Values from experiment

As measured, Pd2SnYb is found to have a superconducting temperature of 1.79 K.
Bi (film, thin film, approximate, depends on deposition temperature) was studied experimentally, and its superconducting temperature equals 6 K.
As measured, HgBa2Ca2Cu3O8 (oxygen content 8+delta) is found to have a superconducting temperature of 132 K.
As measured, YBa2Cu3O7 (123) is found to have a superconducting temperature of 92 K.
As measured, Y2O2Bi (polycrystal, nominal O content 2.0 per formula, excess O incorporated) is found to have a superconducting temperature of 2.21 K.
Nb3Sn (β, sample with a = 5.2893 A) was studied experimentally, and its superconducting temperature equals 17.1 K.
As measured, Pd2HfAl (Fm-3m, polycrystal, L2_1, onset, in 25 mT) is found to have a superconducting temperature of 3.4 K.
HfOsAs was studied experimentally, and its superconducting temperature equals 3.2 K.
La1.85Sr0.15CuO4 (onset) was studied experimentally, and its superconducting temperature equals 37 K.
As measured, Al (fcc) is found to have a superconducting temperature of 1.174 K.
Nd1.85Ce0.15CuO4 (slightly oxygen deficient, O4-y) was studied experimentally, and its superconducting temperature equals 25 K.
As measured, Rh0.36Se0.64 (Pa-3, pyrite) is found to have a superconducting temperature of 6 K.
As measured, Ca0.4Nd0.6FeAsF is found to have a superconducting temperature of 56 K.
As measured, La1.7Yb0.1Sr0.2CuO4 (onset, oxygen content 4-y) is found to have a superconducting temperature of 40 K.
YBa2Cu3O7 (Y123, approximate) was studied experimentally, and its superconducting temperature equals 92 K.
As measured, Pd2HfIn (Fm-3m, polycrystal, Heusler, bulk transition; broad onset already at about 3.1 K) is found to have a superconducting temperature of 2.4 K.
As measured, YBa2Cu3O7 (film, 150 Å film) is found to have a superconducting temperature of 85 K.
Gd1.2Ba1.8Cu3O7 (approximate, oxygen content 7-delta) was studied experimentally, and its superconducting temperature equals 40 K.
Zr0.8Nb0.2 (β solid solution, quenched and cold-worked, before annealing) was studied experimentally, and its superconducting temperature equals 8.2 K.
As measured, HoMo6S8 (Chevrel phase) is found to have a superconducting temperature of 2.15 K.
Os3Th7 (D10_2) was studied experimentally, and its superconducting temperature equals 1.51 K.
As measured, GdBa2Cu3O7 (film, orthorhombic, full transition, oxygen content 7-x, sputtered on Si, annealed in oxygen at 400 C) is found to have a superconducting temperature of 84 K.
As measured, Tl2Ba2Ca3Cu4O12 (Tl-2234, approximate, typical value) is found to have a superconducting temperature of 100 K.
Nb3Ge (Pm-3n, film, A15, sputtered film, transition width 3.4 K) was studied experimentally, and its superconducting temperature equals 21.6 K.
As measured, Ti78Nb20Ge2 (cast and cold-drawn) is found to have a superconducting temperature of 7.3 K.
La0.33Y0.67B6 was studied experimentally, and its superconducting temperature equals 4 K.
Ta33.5Nb33.5Hf11Zr11Ti11 (ambient pressure) was studied experimentally, and its superconducting temperature equals 7.7 K.
NiZr2 was studied experimentally, and its superconducting temperature equals 1.52 K.
YBa2Cu3O7 (orthorhombic, approximate) was studied experimentally, and its superconducting temperature equals 90 K.
As measured, Mo3C2 (hexagonal) is found to have a superconducting temperature of 8 K.
Tl2Ba2CuO6 was studied experimentally, and its superconducting temperature equals 75 K.
As measured, Ba2YCu3O6.94 (orthorhombic) is found to have a superconducting temperature of 90 K.